Values from experiment

CdS (long-wavelength limit, along c) by measurement -> refractive index 2.3
Ca5(PO4)3Cl (P63/m, at 589 nm, chlorapatite, hexagonal, synthetic, along c) by measurement -> refractive index 1.6675
MgO (at 3033 nm, cubic) by measurement -> refractive index 1.6853
MgF2 (at 8000 nm) by measurement -> refractive index 1.26
CaF2 (polycrystal, at 10600 nm, fluorite) by measurement -> refractive index 1.28
CaMgSi2O6 (at 589 nm, diopside, least principal value) by measurement -> refractive index 1.6674
NaBrO3 (at 347.15 nm, cubic) by measurement -> refractive index 1.661
SiO2 (amorphous, film, lithography context) by measurement -> refractive index 1.45
Au (film, at 2500 nm, indicative, varies with preparation) by measurement -> refractive index 0.82
ZnSO4(H2O)7 (at 589 nm, orthorhombic, middle principal value, 298 K) by measurement -> refractive index 1.48
MgSO4(H2O)4 (at 589 nm, starkeyite, greatest principal value) by measurement -> refractive index 1.497
NH4H2PO4 (at 589 nm, tetragonal, greatest principal value) by measurement -> refractive index 1.525